## MnCl2 (zero surface coverage, for n-pentane, 343 to 368 K)
Experimental results
heat of adsorption: 5.61 kcal/mol